Laboratory data

Task: give the experimental result for AlSb (F-43m, sphalerite, 300 K).
Answer: thermal conductivity 60 W/(m K)

Q: What thermal conductivity has been measured for BeO (unirradiated, density 2950-2980 kg/m3, 293 K)?
A: 230 W/(m K).